Laboratory data

According to lab measurements, Cs2O (298 K) has a heat capacity of 76 J/(mol K).

In the laboratory, MnO (Fm-3m, manganosite, 298 K) shows a heat capacity of 44.13 J/(mol K).

According to lab measurements, Al (mean over 0-100 C, 273 to 373 K) has a heat capacity of 23.7 J/(mol K).

According to lab measurements, Be(OH)2 (298 K) has a heat capacity of 62.1 J/(mol K).

According to lab measurements, Cd (gamma, 298 K) has a heat capacity of 25.98 J/(mol K).

In the laboratory, SnSe2 (298.15 K) shows a heat capacity of 76.7 J/(mol K).

In the laboratory, As (mean over 0-100 C, 273 to 373 K) shows a heat capacity of 24.8 J/(mol K).

In the laboratory, Mg3Si4O10(OH)2 (talc) shows a heat capacity of 334 J/(mol K).

According to lab measurements, Fe2O3 (R-3c, hematite, 298 K) has a heat capacity of 104 J/(mol K).

In the laboratory, Pt (nominal value of certified reference material, 293 K) shows a heat capacity of 26 J/(mol K).

In the laboratory, Ca2Mg5Si8O22(OH)2 (tremolite, asbestos fibre) shows a heat capacity of 722 J/(mol K).

In the laboratory, YN (298 K) shows a heat capacity of 39.3 J/(mol K).